Q: What Curie-Weiss temperature has been measured for NiCl2 (in the basal plane)?
A: 67 K.

Q: What Curie-Weiss temperature has been measured for NiCl2(H2O)6 (along b, 13.8 to 20.4 K)?
A: -8.37 K.

Task: give the experimental result for MnAs0.25Sb0.75.
Answer: Curie-Weiss temperature 480 K

Q: What Curie-Weiss temperature has been measured for Li4NiTeO6 (C2/m, Curie-Weiss fit above 100 K)?
A: -11.4 K.

Q: What Curie-Weiss temperature has been measured for TbAuGa (Pnma, TiNiSi type)?
A: -10 K.

Task: give the experimental result for MnCr2O4 (spinel).
Answer: Curie-Weiss temperature -310 K

Task: give the experimental result for EuSe (from inverse Verdet constant extrapolated to zero).
Answer: Curie-Weiss temperature 8.1 K

Q: What Curie-Weiss temperature has been measured for DyNi2B2C?
A: 0.6 K.

Q: What Curie-Weiss temperature has been measured for Nd2O3?
A: -59 K.

Task: give the experimental result for CsNiF3 (fit 46-300 K with Van Vleck term, isotropic).
Answer: Curie-Weiss temperature 17 K

Task: give the experimental result for Y(Co0.85Al0.15)2 (Laves phase).
Answer: Curie-Weiss temperature 40 K

Task: give the experimental result for NdCrO3.
Answer: Curie-Weiss temperature -292 K

Q: What Curie-Weiss temperature has been measured for Eu (Curie-Weiss fit above 100 K)?
A: 108 K.

Q: What Curie-Weiss temperature has been measured for MnCl2?
A: 3.1 K.

Task: give the experimental result for Tb0.2Y0.8Ni2B2C (in the basal plane).
Answer: Curie-Weiss temperature 2.46 K

Task: give the experimental result for Mn2PO4F (Curie-Weiss fit above about 100 K).
Answer: Curie-Weiss temperature -50 K

Q: What Curie-Weiss temperature has been measured for UPt2Si2 (P4/nmm, CaBe2Ge2 type, along c)?
A: -31 K.

Q: What Curie-Weiss temperature has been measured for TbCo2Si2 (I4/mmm, powder, ThCr2Si2 type)?
A: -18 K.

Task: give the experimental result for Ni (Fm-3m, fcc, from high-temperature Curie-Weiss fit).
Answer: Curie-Weiss temperature 650 K

Task: give the experimental result for Sc2FeRu5B2 (fit 500-700 K).
Answer: Curie-Weiss temperature -995 K

Q: What Curie-Weiss temperature has been measured for UAs2 (P4/nmm, Cu2Sb type)?
A: 34 K.

Q: What Curie-Weiss temperature has been measured for TbNiSn (Pnma, TiNiSi type)?
A: 6 K.

Task: give the experimental result for PrOs2Si2.
Answer: Curie-Weiss temperature 53 K

Task: give the experimental result for Ce (γ, polycrystal or average).
Answer: Curie-Weiss temperature -50 K